Measured properties

- Fe60Ni20B20 (amorphous, derived from measured elastic constants, 298 K): bulk modulus (measured) 206 GPa
- Kr (solid, 77 K): bulk modulus (measured) 2.1 GPa
- Ag (100 K): bulk modulus (measured) 108 GPa
- Mg1.89Si0.97O4H0.33 (Fd-3m, ringwoodite, hydrous, Voigt-Reuss-Hill average from single-crystal constants): bulk modulus (measured) 155 GPa
- KAlSi3O8 (K-feldspar, K0' = 4): bulk modulus (measured) 58 GPa
- BaO (adiabatic): bulk modulus (measured) 72 GPa
- Fe2SiO4 (Fd-3m, ahrensite, adiabatic): bulk modulus (measured) 203 GPa
- ZnS (sphalerite, isotropic polycrystal average): bulk modulus (measured) 75 GPa
- Al2O3 (adiabatic, isotropic average from single-crystal moduli, 1800 K): bulk modulus (measured) 222 GPa
- CaTiSiO5 (C2/c, titanite structure, A2/a, isothermal, high-pressure phase, fit to data above 3.6 GPa, K' fixed at 4): bulk modulus (measured) 131 GPa
- Pd (fcc, 0 K): bulk modulus (measured) 195 GPa
- Pb0.9499Tl0.0501 (from single-crystal elastic constants, 100 K): bulk modulus (measured) 46 GPa
- GaAs (F-43m, zincblende): bulk modulus (measured) 75 GPa
- Ho2O3 (Ia-3, polycrystal, Mn2O3 type, isothermal, 298 K): bulk modulus (measured) 134 GPa
- CsVO3 (isothermal, linear P-V fit): bulk modulus (measured) 63 GPa
- Cu (Rydberg-Vinet fit, updated ruby pressure scale, 300 K): bulk modulus (measured) 133 GPa